Reported measurements

## SiO2 (amorphous, at 1060 nm, 298 K)
Measured results
refractive index: 1.4

## Se (at 1060 nm, trigonal, greatest principal value)
Measured results
refractive index: 3.608

## TiO2 (Pbca, at 589 nm, brookite, yellow light, greatest principal value)
Measured results
refractive index: 2.741

## Sr2B11O16(OH)5(H2O) (at 589 nm, p-veatchite, least principal value)
Measured results
refractive index: 1.55

## LiOH (at 589 nm)
Measured results
refractive index: 1.46

## HgS (at 633 nm, α, in the basal plane)
Measured results
refractive index: 2.887

## LiInS2 (at 425 nm, as-grown, middle principal value)
Measured results
refractive index: 2.4126

## KAl3Si3O10(OH)2 (at 535 nm, muscovite, greatest principal value)
Measured results
refractive index: 1.6005

## K2CO3 (at 589 nm, greatest principal value, 298 K)
Measured results
refractive index: 1.541

## Yb2O3 (at 589 nm, cubic)
Measured results
refractive index: 1.9468

## Al2O3 (ruby, lightly Cr-doped)
Measured results
refractive index: 1.76

## C (amorphous, film, at 632 nm, diamond-like carbon, Nd:YAG laser-sputtered from graphite, 25% sp2)
Measured results
refractive index: 2.35

## NaBSiO4 (at 589 nm, isometric)
Measured results
refractive index: 1.572

## C60 (film)
Measured results
refractive index: 1.9

## FeAsO4(H2O)2 (at 589 nm, scorodite, natural mineral, middle principal value)
Measured results
refractive index: 1.795

## SnO2 (P42/mnm, at 589 nm, cassiterite (rutile type), in the basal plane)
Measured results
refractive index: 2.001

## AlN (at 300 nm, along c, 300 K)
Measured results
refractive index: 2.35

## BaB2O4 (β, along c)
Measured results
refractive index: 1.5426

## Si
Measured results
refractive index: 3.48

## Ca(OCl)2 (at 589 nm, least principal value)
Measured results
refractive index: 1.53

## MnSiO3 (at 589 nm, rhodonite, natural mineral, may contain Ca, greatest principal value)
Measured results
refractive index: 1.733

## Al2O3 (R-3c, sapphire)
Measured results
refractive index: 1.8

## Na3Mn(PO4)(CO3) (at 589 nm, sidorenkite, greatest principal value)
Measured results
refractive index: 1.585

## Co(NO3)2(H2O)6 (C2/c, at 589 nm, least principal value)
Measured results
refractive index: 1.38